Experiment gives Zn3(PO4)2(H2O)4 (at 589 nm, parahopeite, middle principal value) a refractive index of 1.62.

Experiments find that Al(UO2)3(PO4)2(OH)3(H2O)5.5 (at 589 nm, mundite, greatest principal value) has a refractive index of 1.688.

Experiment gives Ca2UO2(CO3)3(H2O)10 (at 589 nm, liebigite, orthorhombic) a refractive index of 1.502.

Experiments find that Cu2Mg2(CO3)(OH)6(H2O)2 (C2/c, at 589 nm, callaghanite, least principal value) has a refractive index of 1.559.

Experiment gives Al (at 650 nm, bulk metal) a refractive index of 1.24.

Experiment gives CsHgCl3 (at 589 nm) a refractive index of 1.779.

Experiment gives BaTiO3 (at 589 nm, greatest principal value) a refractive index of 2.406.

Experiment gives CaY2(CO3)4(H2O)6 (at 589 nm, kimuraite-(Y), natural mineral, Y 75% of rare earths, least principal value) a refractive index of 1.548.

Experiment gives Co(NH3)3(NO2)3 (first of two listed entries, greatest principal value) a refractive index of 1.794.

Experiments find that TiO2 (at 589 nm, rutile, mean index) has a refractive index of 2.71.

Experiments find that Ca(ClO)2 (at 589 nm, in the basal plane) has a refractive index of 1.545.

Experiments find that Ge (at 5000 nm) has a refractive index of 4.0162.